Values from experiment

Experiments find that Na2CO3 (β, 658 K) has a monoclinic angle β of 97 °.
Experiment gives LiFeBO3 (monoclinic) a monoclinic angle β of 91 °.
Experiments find that Gd3Fe28Cr1 (Nd3(Fe,Ti)29 type) has a monoclinic angle β of 97 °.
Experiments find that CoCl2(H2O)6 (albrittonite) has a monoclinic angle β of 97 °.
Experiment gives Tl2SnS3 (monoclinic, alternative cell setting, a and c interchanged) a monoclinic angle β of 94 °.
Experiment gives Ba2YAlO5 (monoclinic) a monoclinic angle β of 117 °.
Experiment gives ZnSiO3 (monoclinic) a monoclinic angle β of 112 °.
Experiments find that K2HfF6 has a monoclinic angle β of 91 °.
Experiments find that Eu2O3 (B-type monoclinic) has a monoclinic angle β of 100 °.
Experiment gives CaAl2Al2Si2O10(OH)2 (margarite 2M, 298 K) a monoclinic angle β of 95 °.
Experiment gives KAl2(AlSi3O10)(OH)2 (muscovite-2M2) a monoclinic angle β of 100 °.
Experiment gives Pb2O(SeO4) (lanarkite type) a monoclinic angle β of 116 °.